Measured properties

[measured] Nd2O2SO4 (powder, orthorhombic): unit cell = a = 4.221 Å
[measured] PtSc (Pm-3m, CsCl type): unit cell = a = 3.268 Å
[measured] Ce7Rh3 (P63mc, Th7Fe3 type): unit cell = a = 10.023 Å, c = 6.376 Å
[measured] MgFe2O4 (Fd-3m, polycrystal, spinel, quenched from 900 C): unit cell = a = 8.372 Å
[measured] Pu3Co (orthorhombic): unit cell = a = 3.47 Å, b = 10.939 Å, c = 9.196 Å
[measured] PbB4O7: unit cell = a = 4.244 Å, b = 4.457 Å, c = 10.84 Å
[measured] Ti3Pd (Pm-3n, A15): unit cell = a = 5.055 Å
[measured] ZnSb2O6 (P42/mnm, trirutile): unit cell = a = 4.664 Å, c = 9.263 Å
[measured] Rb2MnF5 (tetragonal, 298 K): unit cell = a = 6.103 Å, c = 4.14 Å
[measured] ErCrO3 (orthorhombic): unit cell = b = 5.516 Å
[measured] Sm2O3 (P-3m1, A-type, Zr-stabilised, not pure Sm2O3): unit cell = a = 3.778 Å, c = 5.94 Å
[measured] Co (Fm-3m, fcc): unit cell = a = 3.561 Å
[measured] Sn (body-centred tetragonal, 298 K): unit cell = a = 5.83 Å
[measured] Pb2Nb2O7 (Fd-3m, cubic pyrochlore): unit cell = a = 10.508 Å
[measured] ZnNNi3 (Pm-3m, cubic anti-perovskite): unit cell = a = 3.756 Å
[measured] SrCe2S4 (I-43d, Th3P4 type): unit cell = a = 8.718 Å
[measured] SbSI (SbSI type): unit cell = a = 8.49 Å, c = 10.1 Å
[measured] GaP (cubic, 300 K): unit cell = a = 5.449 Å
[measured] LiH (Fm-3m, rock-salt, deuteride, 7LiD isotopic composition, 233 K): unit cell = a = 4.062 Å
[measured] Sm2PbSe4 (α, cubic): unit cell = a = 8.84 Å
[measured] RuSi2 (β-FeSi2 type, 300 K): unit cell = a = 10.053 Å, b = 8.028 Å, c = 8.124 Å
[measured] Tl2WO4 (III, hexagonal, 298 K): unit cell = a = 6.281 Å, c = 8.115 Å
[measured] Na3ScF6 (β): unit cell = a = 5.6 Å, b = 5.81 Å, c = 8.12 Å
[measured] In(H2O)2(BP2O8)(H2O) (hexagonal): unit cell = a = 9.57 Å